Experimental results

[measured] CaMoO4 (I41/a, along c): refractive index = 1.978
[measured] (NH4)2Cr2O7 (at 589 nm, least principal value): refractive index = 1.725
[measured] Na2ZrSi4O11 (at 589 nm, vlasovite, least principal value): refractive index = 1.605
[measured] KGd(WO4)2 (at 1060 nm, Nd-doped laser crystal, rounded value): refractive index = 2
[measured] GeSe2 (at 589 nm, middle principal value): refractive index = 2.83
[measured] ZnGeP2 (I-42d, at 1000 nm, along c): refractive index = 3.2954
[measured] CaB2Si2O8 (at 589 nm, danburite, middle principal value): refractive index = 1.634
[measured] Al7O3(BO3)(SiO4)3 (at 589 nm, dumortierite, anisotropic crystal): refractive index = 1.69